Cu2S (P63/mmc, high chalcocite, high-temperature form, above 103 C) was studied experimentally, and its unit cell equals a = 3.96 Å, c = 6.72 Å.

As measured, WS2 (R3m, 3R) is found to have a unit cell of a = 3.158 Å, c = 18.49 Å.

RbEuSiS4 (orthorhombic) was studied experimentally, and its unit cell equals a = 6.392 Å, b = 6.634 Å, c = 17.001 Å.

As measured, Cd3Sb2 (monoclinic) is found to have a unit cell of a = 7.2 Å, b = 13.51 Å, c = 6.16 Å.

MgCo2O4 (Fd-3m, spinel) was studied experimentally, and its unit cell equals a = 8.107 Å.

As measured, NpAs is found to have a unit cell of a = 5.83 Å.

La2SnS5 (orthorhombic La2SnS5 type) was studied experimentally, and its unit cell equals a = 11.22 Å, b = 7.915 Å, c = 3.96 Å.

As measured, Li0.9617Al0.0257Fe0.9805PO4 (powder, olivine, Al-doped, trace Cr, Mg and Ni, carbon-coated) is found to have a unit cell of a = 10.321 Å, b = 6.016 Å, c = 4.691 Å.

Cu1.75Te (film, hexagonal βI) was studied experimentally, and its unit cell equals c = 7.2 Å.

Cu6Ag2Pb25Bi26S68 (neyite) was studied experimentally, and its unit cell equals a = 37.527 Å, b = 4.071 Å, c = 43.701 Å.

MnOOH (γ, manganite) was studied experimentally, and its unit cell equals a = 5.3 Å, b = 5.278 Å, c = 5.307 Å.

LiH2PO4 was studied experimentally, and its unit cell equals a = 6.871 Å, b = 7.645 Å, c = 6.244 Å.

As measured, In1.9As0.1Se3 (hexagonal) is found to have a unit cell of a = 3.97 Å, c = 18.9 Å.

Bi12PbO19 (I23, powder, Bi12GeO20 type, 295 K) was studied experimentally, and its unit cell equals a = 10.271 Å.

As measured, FeAsS (arsenopyrite, natural crystal, slightly As-rich) is found to have a unit cell of b = 5.677 Å.

As measured, W (powder, pure tungsten powder) is found to have a unit cell of a = 3.164 Å.

Ca2SiO4 (γ, olivine, Pbnm setting, 298 K) was studied experimentally, and its unit cell equals a = 5.091 Å, c = 6.782 Å.

CaZn2(PO4)2(H2O)2 (scholzite) was studied experimentally, and its unit cell equals a = 17.149 Å, b = 22.236 Å, c = 6.667 Å.

Ba3BaSb2O9 (P63/mmc, 6H perovskite) was studied experimentally, and its unit cell equals a = 6.181 Å, c = 15.99 Å.

As measured, ZrTe5 is found to have a unit cell of a = 3.974 Å, b = 14.492 Å, c = 13.73 Å.

As measured, YbBa2Cu3O7 (average of several reports) is found to have a unit cell of a = 3.833 Å, b = 3.882 Å, c = 11.571 Å.

UInPd (P-62m, Fe2P type) was studied experimentally, and its unit cell equals c = 4.093 Å.

Cu2S3Ge (cubic) was studied experimentally, and its unit cell equals a = 5.3 Å.

HfH2 (tetragonal, face-centred tetragonal cell, 298 K) was studied experimentally, and its unit cell equals a = 4.882 Å.